- SiC (ceramic, hot-pressed, typical value): linear thermal expansion coefficient (experimental) 4.6 10⁻⁶/K
- SrSmCo1.6Mn0.4O6 (double perovskite, oxygen-deficient (O6-delta), wide-range average, may include chemical expansion, 298 to 1123 K): linear thermal expansion coefficient (experimental) 20.8 10⁻⁶/K
- S (α, 273 to 373 K): linear thermal expansion coefficient (experimental) 74.3 10⁻⁶/K
- Al2O3 (ceramic, alumina ceramic): linear thermal expansion coefficient (experimental) 7.2 10⁻⁶/K
- Al6Si2O13 (mullite, mean value): linear thermal expansion coefficient (experimental) 5.2 10⁻⁶/K
- CsNaCaTh(Si8O20) (tetragonal, along c, 873 K): linear thermal expansion coefficient (experimental) 14 10⁻⁶/K
- Ag: linear thermal expansion coefficient (experimental) 19.7 10⁻⁶/K
- NiO (300 K): linear thermal expansion coefficient (experimental) 10 10⁻⁶/K